Measured properties

UGaNi (P-62m, Fe2P type, for U-Ni) by measurement -> bond length 2.8 Å
PbCl2 (PbCl2 type, mean over 9 neighbours, for Pb-Cl) by measurement -> bond length 3.14 Å
Sr2P2O7 (Pnma, α, to bridging oxygen of diphosphate, for P-O, 298 K) by measurement -> bond length 1.59 Å
ReCl4 (β, metal-metal bond in face-sharing octahedra pair, for Re-Re) by measurement -> bond length 2.73 Å
Ba1.14Mo8O16 (triclinic, Mo(2)-O(2), distorted clusters, for Mo-O) by measurement -> bond length 2.062 Å
SrTe (for Sr-Te) by measurement -> bond length 3.3 Å
Ga9Tl3O2S13 (P-6, for Ga-O) by measurement -> bond length 1.894 Å
K2O (Fm-3m, anti-fluorite, for K-O) by measurement -> bond length 2.792 Å
Kr (Fm-3m, fcc, for Kr-Kr) by measurement -> bond length 3.9841 Å
RbBr (for Rb-Br, 300 K) by measurement -> bond length 3.4482 Å
Cr2O3 (R-3c, Al2O3 type (corundum), mean distance, six-coordinate metal, for Cr-O) by measurement -> bond length 1.99 Å
KBe2(BO3)F2 (C2, for Be-F) by measurement -> bond length 1.54 Å
P (Cmce, black, for P-P) by measurement -> bond length 2.22 Å
RhP3 (Im-3, skutterudite, shorter edge of pnicogen ring, for P-P) by measurement -> bond length 2.227 Å
S2NAlCl4 (second of two S-N distances, corrected for thermal motion, riding model, for S-N) by measurement -> bond length 1.517 Å
MoTe2 (CdX2 type (layered), for Mo-Te) by measurement -> bond length 2.716 Å
Ag3AsO4 (for Ag-O) by measurement -> bond length 2.34 Å
UFe2Ge2 (I4/mmm, ThCr2Si2 type, for U-Fe) by measurement -> bond length 3.199 Å
Tb (P63/mmc, hcp, for Tb-Tb) by measurement -> bond length 3.51 Å
Mg2P2O7 (β, mean over all PO4 tetrahedra, for P-O) by measurement -> bond length 1.54 Å
Cd2Ta2O7 (Fd-3m, pyrochlore, shortest Cd-O, 2 of 8 neighbours, for Cd-O) by measurement -> bond length 2.25 Å
SrCu2Si2 (I4/mmm, ThCr2Si2 type, for Si-Si) by measurement -> bond length 2.42 Å
(NH4)2(Ni(H2O)6)3(HPO3)4 (average over NiO6 octahedra, for Ni-O) by measurement -> bond length 2.057 Å
Eu2Si2O7 (Pna21, E-type, mean of sevenfold coordination, first Eu site, for Eu-O) by measurement -> bond length 2.41 Å